Laboratory data

Rh | experimental | Debye temperature 480 K
Nb3Al (calorimetric) | experimental | Debye temperature 280 K
Ta (zero-temperature value, extrapolated from 4 K, elastic) | experimental | Debye temperature 263.77 K
GdNi2 (Fd-3m, polycrystal, MgCu2 type, Debye plus linear term fitted above Curie point, calorimetric) | experimental | Debye temperature 245 K
NaI | experimental | Debye temperature 197 K
PrH2.65 (Fm-3m, cubic, calorimetric) | experimental | Debye temperature 231 K
CsI (Pm-3m, CsCl type, Hill average of single-crystal elastic constants, elastic, 286 K) | experimental | Debye temperature 116.4 K
Pb (film, fcc, resistivity, 8 to 293 K) | experimental | Debye temperature 85 K
Pt (calorimetric) | experimental | Debye temperature 237 K
YBa2Cu3O7 (calorimetric) | experimental | Debye temperature 432 K
Ni (from heat capacity near half the Debye temperature, calorimetric) | experimental | Debye temperature 440 K
Sn (I41/amd, white, Debye fit where heat capacity is half the Dulong-Petit value, calorimetric) | experimental | Debye temperature 170 K
CdSnAs2 (I-42d, chalcopyrite, 0 K value, calorimetric) | experimental | Debye temperature 234 K
Os (polycrystal, at absolute zero, calorimetric) | experimental | Debye temperature 467 K
Fe (from measurements near half the Debye temperature) | experimental | Debye temperature 460 K
K (from specific heat between 1/3 and 2/3 of theta, calorimetric) | experimental | Debye temperature 99 K
Cu (from heat capacity at T, calorimetric, 80.32 K) | experimental | Debye temperature 317 K
Al (from specific heat at T near half the Debye temperature, calorimetric) | experimental | Debye temperature 385 K
Mg2SiO4 (forsterite) | experimental | Debye temperature 759 K
CaCO3 (R-3c, calcite, Hill average from single-crystal elastic constants, elastic, 298 K) | experimental | Debye temperature 494.5 K
V (purity > 99.98%, calorimetric) | experimental | Debye temperature 380 K
Cr (bcc) | experimental | Debye temperature 490 K
RbAg4I5 (derived from measured elastic constants, elastic) | experimental | Debye temperature 90 K
MgB2 | experimental | Debye temperature 815 K